As measured, GdCo12B6 (R-3m, SrNi12B6 type, 77 K) is found to have a saturation moment per atom of 0.0789 μB.